Reported measurements

[experimental] KFe2As2: superconducting temperature = 3 K
[experimental] LuB2C2 (LaB2C2 type): superconducting temperature = 2.4 K